Laboratory data

Experiments find that Na (bcc, occupied conduction band width) has a valence band width of 2.6 eV.
Experiment gives Cr (approximate, occupied band below Fermi level) a valence band width of 4 eV.
Experiment gives MgO (approximate value) a valence band width of 5 eV.